Task: give the experimental result for CdGeAs2 (I-42d, tetragonal).
Answer: density 5.614 g/cm³

Task: give the experimental result for Mg6Cr2(CO3)(OH)16(H2O)4 (R-3m, stichtite).
Answer: density 2.16 g/cm³

Q: What density has been measured for Ti5Si3?
A: 4.32 g/cm³.

Task: give the experimental result for ZnO (powder, pigment, relative density).
Answer: density 5.6 g/cm³

Q: What density has been measured for Ni0.914Si0.086 (furnace-cooled from 1273 K, 293 K)?
A: 8.6 g/cm³.

Task: give the experimental result for Ce2(WO4)3 (298 K).
Answer: density 6.77 g/cm³

Q: What density has been measured for SnO2 (P42/mnm, cassiterite)?
A: 7.02 g/cm³.

Q: What density has been measured for KCl (4 K)?
A: 2.038 g/cm³.

Task: give the experimental result for KClO3 (monoclinic).
Answer: density 2.34 g/cm³

Task: give the experimental result for HfB2 (hexagonal).
Answer: density 10.96 g/cm³

Task: give the experimental result for Cu2SnS3 (cubic, directly measured).
Answer: density 4.68 g/cm³

Task: give the experimental result for ZnS (F-43m, sphalerite, 298 K).
Answer: density 4.04 g/cm³

Task: give the experimental result for Cu3N (Pm-3m, D0_9).
Answer: density 5.84 g/cm³

Task: give the experimental result for Na2PtCl6(H2O)6 (293 K).
Answer: density 2.5 g/cm³

Task: give the experimental result for La6CoGe2S14 (hexagonal).
Answer: density 4.608 g/cm³

Q: What density has been measured for PuS (Fm-3m, NaCl type, from X-ray cell)?
A: 10.6 g/cm³.

Q: What density has been measured for Bi (rhomboedrisch)?
A: 9.8 g/cm³.

Q: What density has been measured for CoCO3?
A: 4.24 g/cm³.

Task: give the experimental result for CuSO4(H2O)5 (P-1, triclinic).
Answer: density 2.284 g/cm³

Task: give the experimental result for InP (300 K).
Answer: density 4.79 g/cm³

Task: give the experimental result for Ag2Te (β, cubic).
Answer: density 7.6 g/cm³

Task: give the experimental result for Na2Mg5(MoO4)6 (P-1).
Answer: density 3.55 g/cm³

Task: give the experimental result for In(OH)3 (dzhalindite, cubic).
Answer: density 4.45 g/cm³

Task: give the experimental result for ZnS (F-43m, zincblende).
Answer: density 4.087 g/cm³

Task: give the experimental result for Eu.
Answer: density 5.23 g/cm³

Task: give the experimental result for WI2 (given as specific gravity).
Answer: density 6.79 g/cm³

Task: give the experimental result for Al2O3 (whisker, printed as specific gravity).
Answer: density 4 g/cm³

Q: What density has been measured for Ag3SbS3 (P21/c, pyrostilpnite)?
A: 5.97 g/cm³.

Task: give the experimental result for Fe2O3 (maghemite (γ), cubic defect spinel, 298 K).
Answer: density 4.907 g/cm³

Task: give the experimental result for Ta2C (hexagonal, theoretical density).
Answer: density 14.9 g/cm³

Task: give the experimental result for Mg3Si4O10(OH)2 (talc).
Answer: density 2.71 g/cm³

Task: give the experimental result for CoSbS (Pmn21, marcasite type, ordered, mineral costibite, 298 K).
Answer: density 6.87 g/cm³